{"formula": "ZnTe (zincblende, direct)", "source": "measured", "band gap [eV]": 2.39}
{"formula": "AlSb (rounded value)", "source": "measured", "band gap [eV]": 1.7}